Measured properties

## Ni (fcc)
Experimental results
unit cell: a = 3.51 Å

## PmF3 (P63/mmc, Z=2 subcell, 290 K)
Experimental results
unit cell: a = 4.02 Å

## AmNbO4 (α, YTaO4 type, monoclinic)
Experimental results
unit cell: a = 5.44 Å, b = 11.25 Å, c = 5.14 Å

## BaPt4Ge12 (Im-3, skutterudite)
Experimental results
unit cell: a = 8.69 Å

## Ca3(PO4)2 (R3c, whitlockite)
Experimental results
unit cell: a = 10.43 Å, c = 37.38 Å

## Mn1.75Zn0.25SnO4 (Fd-3m, spinel, average Mn valence 2.1)
Experimental results
unit cell: a = 8.82 Å

## Ca3Co2O6 (hexagonal unit cell, 298 K)
Experimental results
unit cell: a = 9.08 Å, c = 10.38 Å

## NH4H2AsO4 (KDP type, 298 K)
Experimental results
unit cell: a = 7.7 Å, c = 7.72 Å

## Ba2CoMoO6 (Fm-3m)
Experimental results
unit cell: a = 8.09 Å

## RhSn (P213, FeSi type)
Experimental results
unit cell: a = 5.13 Å

## Zn0.99Fe0.01O (P63mc, powder, wurtzite)
Experimental results
unit cell: a = 3.25 Å, c = 5.21 Å

## CoSe (P63/mmc, NiAs type, composition may deviate from nominal)
Experimental results
unit cell: a = 3.61 Å, c = 5.28 Å

## Ca10(PO4)6O0.75(OH)0.5 (P63/m, apatite)
Experimental results
unit cell: a = 9.4 Å, c = 6.89 Å

## PbNb2O6 (orthorhombic, ferroelectric phase, 298 K)
Experimental results
unit cell: a = 17.51 Å, b = 17.81 Å

## Sr0.87Ca0.13Al2Si2O8 (slawsonite)
Experimental results
unit cell: a = 8.89 Å, b = 9.34 Å, c = 8.33 Å

## Tl0.5Pb0.5Sr2CaCu2O7 (P4/mmm, tetragonal)
Experimental results
unit cell: a = 3.8 Å, c = 12.11 Å